{"formula": "Tl2Se (recommended average of electrochemical and calorimetric values, 298.15 K)", "source": "experimental", "formation enthalpy [kJ/mol]": -87.2}
{"formula": "GeTe", "source": "experimental", "formation enthalpy [kJ/mol]": -33.5}
{"formula": "Rb3AsO4 (298.15 K)", "source": "experimental", "formation enthalpy [kJ/mol]": -1669}
{"formula": "CoF3 (trigonal)", "source": "experimental", "formation enthalpy [kJ/mol]": -779}
{"formula": "Ge4Sb2Te7 (layered tetradymite-like, silver-saturated, extrapolated from 455-505 K, 298 K)", "source": "experimental", "formation enthalpy [kJ/mol]": -134.9}
{"formula": "Li2Se (298.15 K)", "source": "experimental", "formation enthalpy [kJ/mol]": -419.2}
{"formula": "ZrC (cubic, 298 K)", "source": "experimental", "formation enthalpy [kJ/mol]": -207.1}
{"formula": "CuI2(NH3)3.333 (298 K)", "source": "experimental", "formation enthalpy [kJ/mol]": -405}
{"formula": "AgNO3 (orthorhombic, 298 K)", "source": "experimental", "formation enthalpy [kJ/mol]": -124}
{"formula": "As2Se3 (298.15 K)", "source": "experimental", "formation enthalpy [kJ/mol]": -102.51}
{"formula": "NH4HSO4 (298 K)", "source": "experimental", "formation enthalpy [kJ/mol]": -1027}
{"formula": "Co3O4 (298 K)", "source": "experimental", "formation enthalpy [kJ/mol]": -854}
{"formula": "TiC (298 K)", "source": "experimental", "formation enthalpy [kJ/mol]": -183.5}
{"formula": "CaAl2O4 (monoclinic)", "source": "experimental", "formation enthalpy [kJ/mol]": -2323}
{"formula": "Ti5Si3 (hexagonal)", "source": "experimental", "formation enthalpy [kJ/mol]": -579}
{"formula": "Na4V2O7 (298 K)", "source": "experimental", "formation enthalpy [kJ/mol]": -2918.8}
{"formula": "LuC2 (298 K)", "source": "experimental", "formation enthalpy [kJ/mol]": -117}
{"formula": "KSCN (298 K)", "source": "experimental", "formation enthalpy [kJ/mol]": -200.16}
{"formula": "ZnAl2O4 (cubic)", "source": "experimental", "formation enthalpy [kJ/mol]": -2067}
{"formula": "BaNH (298 K)", "source": "experimental", "formation enthalpy [kJ/mol]": -225}
{"formula": "BaCl2 (orthorhombic)", "source": "experimental", "formation enthalpy [kJ/mol]": -845}
{"formula": "Cu(IO3)2 (298.15 K)", "source": "experimental", "formation enthalpy [kJ/mol]": -388}
{"formula": "ZrO2 (298 K)", "source": "experimental", "formation enthalpy [kJ/mol]": -1086.5}
{"formula": "Ti0.85O0.15 (α, 298 K)", "source": "experimental", "formation enthalpy [kJ/mol]": -87.2}
{"formula": "Er2(SeO3)3(H2O)8 (amorphous, amorphous precipitate, re-evaluated data, 298.15 K)", "source": "experimental", "formation enthalpy [kJ/mol]": -5176}
{"formula": "SmI3", "source": "experimental", "formation enthalpy [kJ/mol]": -643}
{"formula": "Na2Al2Si1.7O7.4(H2O)2.3 (298 K)", "source": "experimental", "formation enthalpy [kJ/mol]": -4578}
{"formula": "SnBi9Te14.5 (Bi2Te3-based solid solution, 298 K)", "source": "experimental", "formation enthalpy [kJ/mol]": -468.8}
{"formula": "VI2 (298 K)", "source": "experimental", "formation enthalpy [kJ/mol]": -263.6}
{"formula": "CdSb (298 K)", "source": "experimental", "formation enthalpy [kJ/mol]": -15.1}
{"formula": "FeAl", "source": "experimental", "formation enthalpy [kJ/mol]": -50}
{"formula": "(NH4)2Cr2O7", "source": "experimental", "formation enthalpy [kJ/mol]": -1780}